Experimental results

## ZnS (cubic, 302 K)
Measured results
elastic constant C12: 59 GPa

## MgO (cubic, 298 K)
Measured results
elastic constant C12: 95 GPa

## Ti0.7263Nb0.2041Ta0.0349Zr0.0346 (Im-3m, β (bcc), composition converted from wt%)
Measured results
elastic constant C12: 102 GPa

## Si (300 K)
Measured results
elastic constant C12: 64 GPa

## Mg (hexagonal, adiabatic, 298 K)
Measured results
elastic constant C12: 26 GPa

## Zn (P63/mmc, hcp, 77 K)
Measured results
elastic constant C12: 37 GPa

## AlPO4 (berlinite)
Measured results
elastic constant C12: 9.3 GPa

## Fe0.685Ni0.315 (austenite (fcc), Ni percent taken as atomic)
Measured results
elastic constant C12: 84 GPa